formula & method & unit cell \\
\hline
In(CN)3 (cubic) & experiment & a = 5.63 Å \\
S4N2 (P42nm, 278 K) & experiment & a = 11.25 Å, c = 3.84 Å \\
La2O3 (Ia-3, Mn2O3 type, low-temperature form) & experiment & a = 11.4 Å \\
Pb3Sn4FeSb2S14 (cylindrite, pseudotetragonal subcell of two-subcell structure) & experiment & a = 11.73 Å, b = 5.79 Å, c = 5.81 Å \\